Reported measurements

- Fe40Ni40B20 (amorphous, derived from measured elastic constants, 298 K): bulk modulus (measured) 167 GPa
- Al (from single-crystal elastic constants): bulk modulus (measured) 76.9 GPa
- Mg1.7Fe0.22SiH0.16O4 (Fd-3m, ringwoodite, hydrous, about 1 wt% H2O; isothermal, 298 K): bulk modulus (measured) 169 GPa
- NbH0.75 (298 K): bulk modulus (measured) 202.3 GPa
- Pb (approximate): bulk modulus (measured) 41 GPa
- MgSiO3 (perovskite): bulk modulus (measured) 254 GPa
- ZrP2O7 (ceramic, about 96% dense, pressureless sintered): bulk modulus (measured) 60 GPa
- V (polycrystal, 293 K): bulk modulus (measured) 157.9 GPa
- BaO (Fm-3m, rock salt, isothermal, 298 K): bulk modulus (measured) 60.09 GPa
- H (solid): bulk modulus (measured) 0.2 GPa
- NaCl (from single-crystal elastic constants, 77.3 K): bulk modulus (measured) 27.1 GPa
- NbC (isothermal, 298 K): bulk modulus (measured) 320 GPa